Values from experiment

By experiment, one obtains for NbC (Fm-3m, rock salt) an elastic constant C12 of 200 GPa. Measurements on Si (diamond) yield an elastic constant C12 of 65 GPa. Measurements on CsIn(SO4)2(H2O)12 (alum) yield an elastic constant C12 of 14.07 GPa. Measurements on Rb (Im-3m, bcc, 298 K) yield an elastic constant C12 of 2.5 GPa. By experiment, one obtains for Li (adiabatic, 195 K) an elastic constant C12 of 11.25 GPa. Measurements on TlCl (cubic, 298 K) yield an elastic constant C12 of 15.37 GPa. Measurements on Ta (Im-3m, bcc, adiabatic, 300 K) yield an elastic constant C12 of 161.1 GPa. By experiment, one obtains for HgS (β, 300 K) an elastic constant C12 of 62.2 GPa. By experiment, one obtains for KBr (Fm-3m, NaCl structure, adiabatic, 298 K) an elastic constant C12 of 5.7 GPa. By experiment, one obtains for TiN (cubic) an elastic constant C12 of 171 GPa. By experiment, one obtains for H2O (ice, 200 K) an elastic constant C12 of 7.25 GPa. By experiment, one obtains for Al3Ti (tetragonal) an elastic constant C12 of 57.7 GPa. Measurements on Al68.7Pd21.7Mn9.6 (icosahedral quasicrystal) yield an elastic constant C12 of 86 GPa. By experiment, one obtains for RbBr (220 K) an elastic constant C12 of 4.73 GPa. Measurements on AgBr (293 K) yield an elastic constant C12 of 33 GPa. By experiment, one obtains for (ZrO2)0.9(Y2O3)0.1 (cubic) an elastic constant C12 of 117 GPa. Measurements on PbMoO4 yield an elastic constant C12 of 61.9 GPa. By experiment, one obtains for KAlSi3O8 (monoclinic, unique axis along z) an elastic constant C12 of 26 GPa. By experiment, one obtains for LiF an elastic constant C12 of 42.4 GPa. Measurements on Pr yield an elastic constant C12 of 23 GPa. By experiment, one obtains for Si (cubic, 298 K) an elastic constant C12 of 64 GPa. Measurements on LiF (298 K) yield an elastic constant C12 of 43.3 GPa. By experiment, one obtains for FeS2 (Pa-3, pyrite, 298 K) an elastic constant C12 of 31 GPa. Measurements on Te (trigonal, constant electric field) yield an elastic constant C12 of 8.6 GPa.